Experimental results

[measured] HfSm2S5 (Pnma, orthorhombic): density = 6.45 g/cm³
[measured] Ca5(PO4)3Cl (P63/m, chlorapatite, hexagonal, measured specific gravity): density = 3.181 g/cm³
[measured] (NH4)Al(SO4)2(H2O)12 (ammonia alum): density = 1.65 g/cm³
[measured] Cu3HgPbBiSe5 (Pnma, petrovicite, calculated from X-ray cell): density = 7.76 g/cm³
[measured] UO3(H2O)2 (Pbca, schoepite, X-ray density from cell): density = 4.83 g/cm³
[measured] Th2Al (tetragonal, theoretical density): density = 9.67 g/cm³
[measured] (Mg0.85Fe0.11)2H0.16SiO4 (Fd-3m, ringwoodite (γ, spinel structure), hydrous, about 1 wt% H2O): density = 3.651 g/cm³
[measured] MgFe2O4 (magnesioferrite): density = 4.487 g/cm³
[measured] ThGeO4 (I41/amd, zircon (β)): density = 7.16 g/cm³
[measured] Cd3N2: density = 7.67 g/cm³
[measured] AlPO4(H2O)2 (variscite): density = 2.61 g/cm³
[measured] Li0.5Fe2.5O4 (spinel, X-ray density): density = 4.75 g/cm³
[measured] ScPO4(H2O)2 (kolbeckite): density = 2.39 g/cm³
[measured] ZrB2 (P6/mmm, C32): density = 6.1 g/cm³
[measured] B (tetragonal (192 atoms per cell)): density = 2.364 g/cm³
[measured] Gd (hcp, 293 K): density = 7.95 g/cm³
[measured] NpO2: density = 11.11 g/cm³
[measured] FeCO3 (siderite, specific gravity of mineral): density = 4 g/cm³
[measured] MgSO4(H2O)7 (P212121, epsomite, measured specific gravity): density = 1.677 g/cm³
[measured] Ni(BrO3)2(H2O)6: density = 2.6 g/cm³
[measured] PbSO4 (II, 308 K): density = 6.2824 g/cm³
[measured] SrMg0.5U0.5O3 (perovskite, from unit-cell volume): density = 6.449 g/cm³
[measured] BaB6 (cubic, 289 K): density = 4.36 g/cm³
[measured] GeS2 (orthorhombic, 298 K): density = 3.01 g/cm³